Values from experiment

- Ni (2p3/2, used as calibration reference, for Ni): core-level binding energy (lab-measured) 852.5 eV
- PbS (S 2p, for S): core-level binding energy (lab-measured) 160.7 eV
- Ca (2p1/2, relative to Fermi level, for Ca): core-level binding energy (lab-measured) 350.4 eV
- K2Pd(SCN)4 (2p, for S): core-level binding energy (lab-measured) 162.5 eV